Values from experiment

Ti2AlC (211 MAX phase) | measured | unit cell a = 3.04 Å, c = 13.6 Å
Ni6AlTa (P63/mmc, polycrystal, hexagonal D0_24, phase within multiphase Ni-Al-Ta alloy, composition near nominal) | measured | unit cell c = 8.33 Å
HgI2 (β) | measured | unit cell a = 4.67 Å, b = 13.76 Å, c = 7.32 Å
S (α, orthorhombic A17, 293 K) | measured | unit cell a = 10.5 Å, b = 12.94 Å, c = 24.6 Å
Pb4(S2O3)O2(OH)2 (sidpietersite, triclinic) | measured | unit cell a = 7.46 Å
TaFeTe4 (β, after heating to 450 °C, coexisting with α phase) | measured | unit cell b = 12.45 Å
Al1.0Be0.7B22 (tetragonal, related to α-AlB12) | measured | unit cell a = 10.18 Å, c = 14.26 Å
KC60 (orthorhombic dimer (ortho-II), metastable, quenched) | measured | unit cell a = 19.22 Å, b = 9.78 Å, c = 28.31 Å
SrFeO2.75 (Pm-3m, cubic perovskite, oxygen-deficient, composition approximate; a reported independent of oxygen vacancy content) | measured | unit cell a = 3.85 Å
CeB(SiO4)O (P31, stillwellite) | measured | unit cell a = 6.85 Å, c = 6.7 Å
Lu3Co11B4 (P6/mmm, Ce3Co11B4 type, 298 K) | measured | unit cell a = 4.98 Å, c = 9.87 Å
Al2Si4O11 (pyrophyllite dehydroxylate) | measured | unit cell a = 5.19 Å, b = 9.12 Å, c = 9.5 Å
CuFeS2 (cubic β, minority phase (26%) in natural chalcopyrite sample) | measured | unit cell a = 5.27 Å
RbCrF3 (tetragonal distorted perovskite) | measured | unit cell a = 4.35 Å, c = 4.04 Å
K2MnF4 (tetragonal) | measured | unit cell a = 4.2 Å
ZnGa2Se4 (298 K) | measured | unit cell a = 5.5 Å, c = 10.99 Å